Experimental results

FeOOH (akaganeite, relative to Fe metal; 437 kOe component, for Fe, 77 K) by measurement -> isomer shift 0.48 mm/s
Cu0.52Zn0.48 (Pm-3m, β'-brass, CsCl structure, against 67Zn in fcc Cu source; total centre shift including second-order Doppler shift, for Zn, 4.2 K) by measurement -> isomer shift -0.0061 mm/s
Fe0.9Ir0.1 (191Ir 129 keV line, against 191Os/Os source, for Ir, 4.2 K) by measurement -> isomer shift 0.098 mm/s
KMg3FeSi3O10(OH)2 (tetraferriphlogopite, relative to Fe foil, Fe3+ at T site, for Fe, 298 K) by measurement -> isomer shift 0.17 mm/s
FeN0.111 (Fm-3m, austenite, vs alpha-Fe at room temperature; Fe with N only in second shell (ordered-model fit), for Fe) by measurement -> isomer shift 0.06 mm/s
FeOOH (goethite, relative to alpha-Fe, for Fe, 297 K) by measurement -> isomer shift 0.35 mm/s
Li7Sn3 (relative to BaSnO3, 2e site, for Sn, 298 K) by measurement -> isomer shift 2.19 mm/s
Ca2.4Ce0.6Zr2Fe2.93O12 (I41/acd, tetragonal garnet, relative to alpha-Fe, octahedral B site, for Fe) by measurement -> isomer shift 0.451 mm/s